Values from experiment

compound & method & isomer shift [mm/s] \\
\hline
KFe(Fe(CN)6) (soluble Prussian blue, high-spin Fe3+ site, relative to sodium nitroprusside, for Fe, 1.6 K) & experiment & 0.84 \\
Fe2O3 (R-3c, α, haematite, relative to Fe metal, for Fe, 298 K) & experiment & 0.38 \\
SbSeBr (relative to BaSnO3 source, for Sb, 4.2 K) & experiment & -14.5 \\
Ba0.5Dy0.5CoO3 (orthorhombic, low-energy line, 57Co-doped sample as source, against 310 stainless steel, for Fe, 472 K) & experiment & -0.06 \\
FePO4(H2O)2 (strengite, Fe3+, first sample, doublet of 32% area, relative to room-temperature alpha-Fe, for Fe) & experiment & 0.45 \\
FeOOH (Pnma, goethite, relative to Fe metal, for Fe, 300 K) & experiment & 0.37 \\
K2SnBr6 (relative to SnO2, for Sn) & experiment & 0.75 \\
Zn0.7Mg0.15Fe0.15Al2O4 (spinel, centre shift vs Fe, tetrahedral Fe2+, 13% component, for Fe, 298 K) & experiment & 0.89 \\
CsAuF6 (relative to 197Pt/Pt source, liquid helium temperature, for Au) & experiment & 2.39 \\
Mg0.914Fe0.076Al1.999O4 (Fd-3m, spinel, vs room-temperature alpha-iron; tetrahedral Fe2+, minor doublet; natural, unannealed, for Fe, 295 K) & experiment & 0.79 \\
Sr2FeMoO6 (polycrystal, tetragonal double perovskite, against metallic iron; Fe on ordered site, strongly disordered, annealed 960 C, for Fe, 10 K) & experiment & 0.72 \\
Eu2Mg17 (relative to EuF3/SmF3; first of two listed values, for Eu) & experiment & -11.1 \\
Fe2O3 (powder, ε, orthorhombic, against metallic iron; Fe4 site, for Fe, 298 K) & experiment & 0.18 \\
DyFe4Al8 (relative to GdF3 source, 25.6 keV gamma-ray, for Dy, 4.1 K) & experiment & 1.5 \\
USn3 (powder, against room-temperature BaSnO3, for Sn) & experiment & 2.45 \\
Eu3Fe5O12 (garnet, against Eu2O3, for Eu, 298 K) & experiment & 0.5 \\
(NH4)2TeCl6 (relative to ZnTe, 125I(Cu) source, for Te, 78 to 80 K) & experiment & 1.77 \\
FeNb0.6W0.4O4 (Fe2+ doublet, relative to Rh matrix, for Fe, 180 K) & experiment & 1.03 \\
EuCoO3 (against 151Sm(SmF3) source, for Eu, 297.1 K) & experiment & 0.71 \\
Sb (polycrystal, relative to BaSnO3 source at 100 K, for Sb, 100 K) & experiment & -11.42 \\
EuSO4 (Pnma, BaSO4 type, against Eu3+ in Sm2O3, 151Eu 21.6 keV, for Eu, 0.054 K) & experiment & -14.5 \\
BaFe2S3 (relative to Fe metal, for Fe, 300 K) & experiment & 0.41 \\
Li0.61Ti0.29Fe2.07O4 (powder, spinel, relative to alpha-Fe at 298 K, octahedral B site, for Fe, 77 K) & experiment & 0.41 \\
KMg1.6Fe1.2Mn0.1Ti0.1AlSi3O10(OH)2 (mica, against Fe metal; octahedral Fe2+, 33% of area, for Fe, 298 K) & experiment & 1.06 \\
TaSe2 (1T, relative to Ta metal; first of two Ta sites in charge density wave state, for Ta, 300 K) & experiment & 51 \\
Pt0.3Cu0.7 (195Pt 99 keV transition, relative to Pt metal, for Pt, 4.2 K) & experiment & -0.72 \\
K4Fe(CN)6(H2O)3 (relative to stainless steel, for Fe) & experiment & 0.083 \\
H2TeO3 (against 125I/Cu, at liquid nitrogen temperature, for Te) & experiment & 1 \\
FeOOH (Pnma, goethite, relative to Fe metal, for Fe, 77 K) & experiment & 0.48 \\
Ti0.5Fe2.5O4 (Fd-3m, spinel, relative to iron metal; A site Fe3+, subspectrum 2, for Fe, 298 K) & experiment & 0.15 \\
Ce5Fe2B6 (vs alpha-Fe, Fe2 on R 3a site, for Fe, 80 K) & experiment & 0.45 \\
FeOOH (γ, against bcc Fe, for Fe, 295 K) & experiment & 0.38 \\